The accepted value for the forbidden gap of cadmium fluoride (CdF₂) is 8.0 eV. CdCNi₃ is metallic, so its forbidden gap is 0 eV.